{"formula": "TmAs (Fm-3m, NaCl structure)", "source": "measured", "formation enthalpy [kcal/mol]": -72.8}
{"formula": "Sb2O5 (cubic, 298 K)", "source": "measured", "formation enthalpy [kcal/mol]": -234.4}
{"formula": "Sb4O5Cl2 (298 K)", "source": "measured", "formation enthalpy [kcal/mol]": -354.5}
{"formula": "(NH4)2Mn(SO4)2(H2O)6 (298 K)", "source": "measured", "formation enthalpy [kcal/mol]": -968}
{"formula": "MnTe2 (298 K)", "source": "measured", "formation enthalpy [kcal/mol]": -26.4}
{"formula": "TlBr3(H2O)4 (298 K)", "source": "measured", "formation enthalpy [kcal/mol]": -334.6}
{"formula": "MnCO3 (rhodochrosite, 298 K)", "source": "measured", "formation enthalpy [kcal/mol]": -212.9}
{"formula": "BP (cubic, from violet phosphorus, 295 K)", "source": "measured", "formation enthalpy [kcal/mol]": -29}
{"formula": "Li2Si2O5 (298 K)", "source": "measured", "formation enthalpy [kcal/mol]": -602.5}